Task: give the experimental result for CaCO3 (Pnma, at 589 nm, aragonite).
Answer: birefringence 0.156